| composition | static permittivity, experimental |
|---|---|
| BaF2 (at 2 MHz) | 7.3 |
| MgF2 (at 10-30 GHz, along c, 300 K) | 4.765 |